Laboratory data

(Pb0.98La0.02)(Zr0.55Sn0.45)0.995O3 (ceramic) | measured | breakdown field 400 kV/cm
(Ba0.7Sr0.3)0.995Nd0.005Ti0.99Mn0.01O3 (ceramic, tetragonal) | measured | breakdown field 111 kV/cm
Bi0.352Na0.176K0.176Ba0.176Sr0.12Ti0.88Mg0.04Nb0.08O3 | measured | breakdown field 310 kV/cm
(Ba0.7Sr0.3)0.995Nd0.005TiO3 (ceramic, 91-98% dense, 298 K) | measured | breakdown field 71 kV/cm
InP (field at ionization coefficient 1e4 per cm, 300 K) | measured | breakdown field 480 kV/cm
Bi0.47Na0.47Ba0.06TiO3 (film, at 1 kHz, sol-gel film about 1200 nm thick, 298 K) | measured | breakdown field 1240 kV/cm
Na0.96Ca0.04Nb0.96Zr0.04O3 (ceramic) | measured | breakdown field 130 kV/cm
Si3N4 (ceramic) | measured | breakdown field 140 kV/cm
(Ba0.7Sr0.3)0.995Nd0.005TiO3 (ceramic, tetragonal perovskite, at 10 Hz, 298 K) | measured | breakdown field 71 kV/cm